Experimental results

composition & method & Schottky barrier for electrons [eV] \\
\hline
GaAs (n-type, HCl:H2O cleaned, as-deposited contact, with Ti) & experiment & 0.77 \\
GaP (with Cr, 300 K) & experiment & 1.06 \\
InP ((100) face, n-type, chemically etched surface, with Au, 300 K) & experiment & 0.53 \\
GaN (film, 5e+17 carriers per cm³, n-type, MBE, as-grown surface, with Pt) & experiment & 0.5 \\
GaN (with TiN) & experiment & 0.61 \\
GaN (NH3 vapor cleaned surface, with Ag) & experiment & 0.6 \\
GaN (n-type, with Ti) & experiment & 0.57 \\
InP (n-type epitaxial layer, with Au) & experiment & 0.4 \\
InSb (n-type, with Al, 77 K) & experiment & 0.18 \\
GaAs (n-type, with Mn) & experiment & 0.89 \\
SiC (P63mc, (0001) face, 4H, n-type, with Au) & experiment & 1.85 \\
InSb (n-type, with Ag, 77 K) & experiment & 0.079 \\
Si (n-type, highest reported value, with W, 300 K) & experiment & 0.66 \\
Al0.14Ga0.86N (film, ideality factor 1.56, with Au) & experiment & 0.94 \\
Si ((100) face, n-type, polycrystalline contact, with Ti) & experiment & 0.515 \\
Si (n-type Si, with RhSi) & experiment & 0.74 \\
Si ((111) face, n-type, H-terminated surface, liquid Hg contact, with Hg) & experiment & 0.3 \\
Si (n-type, ~0.5 ohm cm, with Al) & experiment & 0.7 \\
TiO2 (approximate, after annealing in air at 250 C for 1 h, with Au) & experiment & 0.9 \\
GaAs (n-type; average where reported values spread, with In, 300 K) & experiment & 0.83 \\
ZnO (film, (11-20) face, n-type, MOCVD epitaxial film, with Ag, 298 K) & experiment & 0.92 \\
Si (n-type Si, with IrSi3) & experiment & 0.94 \\
GaAs (n-type, electron beam evaporated metal, with Ru) & experiment & 0.9 \\
Si (with Ti, 300 K) & experiment & 0.5 \\
Si ((111) face, n-type, type B 1x1 interface, with CoSi2) & experiment & 0.69 \\
SiC (P63mc, 4H, C-face, monolayer graphene contact, CVD, with C) & experiment & 0.39 \\
Si (amorphous, film, hydrogenated a-Si:H, undoped, metal as lower electrode, with Cr) & experiment & 0.72 \\
GaAs (with In, 300 K) & experiment & 0.82 \\
Al2O3 (film, interface of oxide with deposited Al counterelectrode, with Al) & experiment & 1.92 \\
SiC (P63mc, (0001) face, 4H, n-type, as-deposited contact, with Ti0.58W0.42) & experiment & 1.22 \\
InP (n-type; average where reported values spread, with Cr, 300 K) & experiment & 0.45 \\
ZnO (film, N-doped, Zn-polar, grown at 300 C, with Au) & experiment & 0.66 \\